Values from experiment

Fe(NH4)2(SO4)2(H2O)6 (against stainless steel source at room temperature, for Fe, 77 K) was studied experimentally, and its isomer shift equals 1.5 mm/s.
La0.5Ca0.5FeO3 (perovskite, relative to Fe foil, average Fe3.5+, for Fe, 300 K) was studied experimentally, and its isomer shift equals 0.2 mm/s.
CaLaBaCu2.94Fe0.06O7 (P4/mmm, relative to metallic Fe at RT; doublet B, Fe at Cu(1) site, fivefold pyramidal oxygen coordination, for Fe, 298 K) was studied experimentally, and its isomer shift equals 0.037 mm/s.
Pd (dilute Au impurity in host (197Pt-doped), relative to Au metal, for Au, 4.2 K) was studied experimentally, and its isomer shift equals 2.4 mm/s.
As measured, (NH4)2SbCl5 (relative to SnO2 (or CaSnO3) source, source also at 80 K, for Sb, 80 K) is found to have an isomer shift of -15.2 mm/s.
ThO2 (232Th, against Th source, for Th, 25 K) was studied experimentally, and its isomer shift equals 0.08 mm/s.
Te (relative to I-125 in Cu source, for Te) was studied experimentally, and its isomer shift equals 0.78 mm/s.
Dy2Fe23B3 (relative to alpha-Fe, 48e1 site, sample listed as amorphous, for Fe, 298 K) was studied experimentally, and its isomer shift equals -0.088 mm/s.
Fe2O3 (R-3c, hematite, relative to stainless steel, for Fe, 300 K) was studied experimentally, and its isomer shift equals 0.47 mm/s.
FeSi2 (β (orthorhombic), relative to α-Fe; second of two Fe sites, for Fe, 298 K) was studied experimentally, and its isomer shift equals 0.157 mm/s.
TeO3 (α, against 125I/Cu, at liquid nitrogen temperature, for Te) was studied experimentally, and its isomer shift equals -1.08 mm/s.
Ba0.15La0.85CoO3 (relative to Fe metal; high-energy line, high-spin trivalent site, for Fe, 295 K) was studied experimentally, and its isomer shift equals 0.56 mm/s.
As measured, FeSO4(H2O) (szomolnokite, relative to alpha-iron; minor mineral in coal sample, for Fe, 298 K) is found to have an isomer shift of 1.25 mm/s.
As measured, IBr (129I, relative to ZnTe; at liquid nitrogen temperature, for I) is found to have an isomer shift of 1.23 mm/s.
Yb (relative to TmAl2 source, 170Yb, for Yb) was studied experimentally, and its isomer shift equals -0.08 mm/s.
FeAs2 (löllingite, relative to metallic Fe, for Fe, 298 K) was studied experimentally, and its isomer shift equals 0.31 mm/s.
As measured, Ce5Fe2B6 (vs alpha-Fe, Fe1 6c site, for Fe, 80 K) is found to have an isomer shift of 0.61 mm/s.
ZnFeF5(H2O)2 (Fe3+ site, relative to metallic iron at RT, for Fe, 293 K) was studied experimentally, and its isomer shift equals 0.46 mm/s.
As measured, Fe2(SO4)3 (relative to Fe metal, for Fe) is found to have an isomer shift of 0.46 mm/s.
As measured, GdFe3 (R-3m, PuNi3 type, h1 site, relative to sodium nitroprusside, for Fe, 4.2 K) is found to have an isomer shift of 0.3 mm/s.
As measured, Li7Sn2 (relative to BaSnO3, 4h site, for Sn, 298 K) is found to have an isomer shift of 1.96 mm/s.
SbF3 (relative to InSb, for Sb) was studied experimentally, and its isomer shift equals -5.97 mm/s.
As measured, Fe2.67O4 (powder, maghemite, relative to alpha-Fe, tetrahedral A site, for Fe, 20 K) is found to have an isomer shift of 0.39 mm/s.
As measured, EuO (151Eu, Eu2+, against Eu2O3, for Eu, 298 K) is found to have an isomer shift of -11.87 mm/s.
As measured, AuI (relative to Au/Pt source at 4.2 K, for Au, 4.2 K) is found to have an isomer shift of -1.28 mm/s.
As measured, K0.9Na0.1Al1.7Fe0.2Mg0.1AlSi3O10(OH)2 (mica, against Fe metal; octahedral Fe3+, 87% of area, for Fe, 298 K) is found to have an isomer shift of 0.36 mm/s.
As measured, (NH4)2TeO4 (against 125I/Cu, at liquid nitrogen temperature, for Te) is found to have an isomer shift of -1.2 mm/s.
Fe0.34Co0.52V0.14 (fcc (γ), relative to Co57 in Pd source; splat-cooled; single Lorentzian fit, for Fe, 75 K) was studied experimentally, and its isomer shift equals -0.153 mm/s.
As measured, I2 (127I, relative to I-, for I) is found to have an isomer shift of -0.74 mm/s.
As measured, KICl4 (relative to I in ZnTe, 127I, for I, 4.2 K) is found to have an isomer shift of -1.4 mm/s.
As measured, Fe2O3 (R-3c, hematite, relative to metallic iron; natural, in claystone, 11.5 m depth, for Fe) is found to have an isomer shift of 0.38 mm/s.
As measured, NiFeF5(H2O)2 (Fe3+ site, relative to metallic iron at RT, for Fe, 300 K) is found to have an isomer shift of 0.45 mm/s.